As measured, SiO2 (tridymite, metastable, approximate, on rapid heating) is found to have a melting point of 1670 °C.

Cd2Bi10S17 (incongruent) was studied experimentally, and its melting point equals 808 °C.

As measured, TiO2 (P42/mnm, rutile) is found to have a melting point of 1850 °C.

Ni2P was studied experimentally, and its melting point equals 1100 °C.

NiS2 (vaesite, melts to two immiscible liquids) was studied experimentally, and its melting point equals 1022 °C.

Tb2O3 was studied experimentally, and its melting point equals 2387 °C.

MoO3 (sublimation begins) was studied experimentally, and its melting point equals 795 °C.

AgGaTe2 was studied experimentally, and its melting point equals 717 °C.

As measured, YbCl2 (Pbca, SrI2 type) is found to have a melting point of 702 °C.

As measured, Na2Cr2O7(H2O)2 (incongruent) is found to have a melting point of 84.6 °C.

S (α (orthorhombic)) was studied experimentally, and its melting point equals 113 °C.

K2Ca(SO4)2 was studied experimentally, and its melting point equals 1004 °C.